Experimental results

Tm1.179Fe4B4 (for Fe, 300 K) by measurement -> quadrupole splitting 0.546 mm/s
BaFe12O19 (ceramic, 4f1 tetrahedral site, for Fe) by measurement -> quadrupole splitting 0.097 mm/s
Fe9O3(Si6O17)(OH)5 (P21/c, deerite, Fe3+, inner doublet; natural sample, minor Mg, Al, for Fe, 77 K) by measurement -> quadrupole splitting 0.51 mm/s
FeSi2 (amorphous, for Fe, 300 K) by measurement -> quadrupole splitting 0.56 mm/s
TeF4 (for Te, 82 K) by measurement -> quadrupole splitting 7 mm/s
Fe5Ge3 (P63/mmc, B8_2, 2a site, e2qQ/2, for Fe, 298 K) by measurement -> quadrupole splitting 0.22 mm/s
(Mg0.9Fe0.1)3Si4O10(OH)2 (talc, octahedral Fe2+, for Fe, 298 K) by measurement -> quadrupole splitting 2.63 mm/s
Mn0.9Fe0.1Te2 (Pa-3, powder, pyrite, for Fe, 75 K) by measurement -> quadrupole splitting 1.37 mm/s
ZnFe2O4 (Fd-3m, spinel, Fe3+ on B site, for Fe) by measurement -> quadrupole splitting 0.36 mm/s
(Ca0.98Na0.03)(Mg0.68Al0.16Fe0.10Ti0.04)(Si1.77Al0.23)O6 (C2/c, powder, diopside, Fe2+, average of distribution, for Fe, 125 K) by measurement -> quadrupole splitting 2.4 mm/s
TmFe4B (6i site, 1 B neighbour, for Fe, 300 K) by measurement -> quadrupole splitting 0.1 mm/s
Fe(OH)2 (for Fe, 298 K) by measurement -> quadrupole splitting 2.92 mm/s
Cu0.5Co0.5Fe1.99Sm0.01O4 (Fd-3m, powder, spinel, B site, magnetically split sextet, for Fe, 298 K) by measurement -> quadrupole splitting 0.1388 mm/s
TeCl4 (for Te) by measurement -> quadrupole splitting 4.7 mm/s
Fe1.33Nb2.67Se10 (site B doublet, octahedral chain, for Fe, 300 K) by measurement -> quadrupole splitting 0.299 mm/s
DyCo3FeB (6i site, for Fe, 85 K) by measurement -> quadrupole splitting 1.21 mm/s
Rb2FeF4 (for Fe, 298 K) by measurement -> quadrupole splitting 2.04 mm/s
FeTiO3 (R-3, ilmenite, ilmenite component in lunar rock, for Fe, 77 K) by measurement -> quadrupole splitting 1.08 mm/s
YCo4B (6i site, 0.5 wt% 57Fe probe, for Fe, 293 K) by measurement -> quadrupole splitting 1.15 mm/s
FeCl2(NH3)6 (for Fe, 100 K) by measurement -> quadrupole splitting 1.5 mm/s
Hg2Pt (for Hg, 4.2 K) by measurement -> quadrupole splitting 1.83 mm/s
CaLaBaCu2.79Fe0.21O7 (P4/mmm, doublet A, Fe at Cu(1) chain site, fourfold oxygen coordination, for Fe, 298 K) by measurement -> quadrupole splitting 1.7 mm/s
Al5Fe2 (orthorhombic, for Fe) by measurement -> quadrupole splitting 0.46 mm/s
GdFeO3 (Gd nuclear ground state, for Gd) by measurement -> quadrupole splitting 2.73 mm/s
TbRhSn (P-62m, Fe2P type, total splitting eqQ/2, for Sn, 295 K) by measurement -> quadrupole splitting 0.63 mm/s
CsFeF3 (site with larger splitting, for Fe, 298 K) by measurement -> quadrupole splitting 1.55 mm/s
La0.75Ca0.25Mn0.955Fe0.045O3 (main doublet, not grain-boundary Fe, for Fe, 300 K) by measurement -> quadrupole splitting 0.12 mm/s
AgFe2S3 (argentopyrite, six-peak spectrum 2, for Fe, 300 K) by measurement -> quadrupole splitting 2.21 mm/s
NpF3 (for Np, 4.2 K) by measurement -> quadrupole splitting 0.55 mm/s
BaFe12O19 (powder, hexaferrite, 2b site, magnetic sextet, for Fe, 300 K) by measurement -> quadrupole splitting 2.15 mm/s
Sb2O3 (amorphous, given as e2qQ, for Sb, 78 K) by measurement -> quadrupole splitting 18.6 mm/s
DyRhSn (P-62m, Fe2P type, total splitting eqQ/2, for Sn, 295 K) by measurement -> quadrupole splitting 0.65 mm/s